Reported measurements

[experimental] Pb6(AsO4)(B(AsO4)4): unit cell = a = 7.154 Å, c = 9.762 Å
[experimental] BaGe2As2 (P42mc): unit cell = a = 7.786 Å, c = 8.664 Å
[experimental] CoSO3(H2O)2.5 (tetragonal): unit cell = a = 9.45 Å, c = 10.2 Å
[experimental] PrBa2HfO5.5 (Fm-3m): unit cell = a = 8.541 Å
[experimental] Re (hexagonal close-packed): unit cell = a = 2.758 Å, c = 4.454 Å
[experimental] MgSO4(H2O)6 (hexahydrite, monoclinic): unit cell = a = 10.11 Å, b = 7.212 Å, c = 24.41 Å
[experimental] Na2Mg(SO4)2(H2O)4 (bloedite): unit cell = a = 11.06 Å, b = 8.17 Å, c = 5.5 Å
[experimental] RbTiOPO4: unit cell = a = 12.964 Å